compound, source, core-level binding energy [eV]
"CaSiO3 (pseudowollastonite, 2p, for Si)", lab-measured, 102.16
"Ti (3s, for Ti)", lab-measured, 59.1
"In2O3 (film, 3d5/2, for In)", lab-measured, 444.63
"Ni (film, 2p3/2, metallic Ni peak, approximate value, for Ni, 298 K)", lab-measured, 853
"TiO2 (Ti 2p3/2, for Ti)", lab-measured, 459
"Cu2Se (3d5/2, for Se)", lab-measured, 54.5
"S2F10 (2p, solid state, for S)", lab-measured, 174.6
"YBa2Cu3O7 (1s, approximate, clean cleaved surface, for O, 298 K)", lab-measured, 528
"Nd (4d, multiplet-split, for Nd)", lab-measured, 120.5
"C2F (graphite fluoride (C2F)n, 1s, higher of two peaks, referenced to graphite C 1s 284.2 eV, for C)", lab-measured, 290.4
"NaBiO3 (4f5/2, Bi5+ component; sample also shows Bi3+, for Bi)", lab-measured, 165.9
"BiOI (powder, Bi 4f7/2, Bi3+ component, microplates, for Bi)", lab-measured, 159.4